The valence and conduction bands of Eu2O3 are separated by around 4.3 eV. EuTe is a semiconductor. Its energy gap is 2.0 eV.